Laboratory data

NH4N(NO2)2 (solid) was studied experimentally, and its melting point equals 93 °C.